Laboratory data

Researchers measured YAlO3 (orthorhombic, along c) and found that its linear thermal expansion coefficient is 10.8 10⁻⁶/K.
When NiFe2O4 (spinel, 1073 K) is measured, the linear thermal expansion coefficient is 10.8 10⁻⁶/K.
When Zn (along c, 273 to 373 K) is measured, the linear thermal expansion coefficient is 57 10⁻⁶/K.
Researchers measured Ge (300 K) and found that its linear thermal expansion coefficient is 5.81 10⁻⁶/K.
When AlN (ceramic, substrate ceramic, 298 to 573 K) is measured, the linear thermal expansion coefficient is 4.5 10⁻⁶/K.
Researchers measured SrZrO3 (perovskite, along b, 973 to 1123 K) and found that its linear thermal expansion coefficient is 16.1 10⁻⁶/K.
When BeAl2O4 (chrysoberyl, alexandrite host, along c) is measured, the linear thermal expansion coefficient is 6.7 10⁻⁶/K.
Researchers measured MnTe (P63/mmc, α, NiAs type, near Néel temperature, 310 K) and found that its linear thermal expansion coefficient is 18 10⁻⁶/K.
Researchers measured V (100 K) and found that its linear thermal expansion coefficient is 5.57 10⁻⁶/K.
When Sr2CoMoO6 (perovskite, oxygen-deficient, in 5% H2-N2, 543 to 1123 K) is measured, the linear thermal expansion coefficient is 11.2 10⁻⁶/K.
When MgTi2O5 (pseudobrookite, along b) is measured, the linear thermal expansion coefficient is 12 10⁻⁶/K.
Researchers measured KAl2(Si3AlO10)(OH)2 (muscovite, Cartesian tensor component alpha11, along a, 298 to 973 K) and found that its linear thermal expansion coefficient is 11.2 10⁻⁶/K.